Values from experiment

compound	linear thermal expansion coefficient (measured) [10⁻⁶/K]
Cd (hexagonal, in the basal plane, 273 K)	17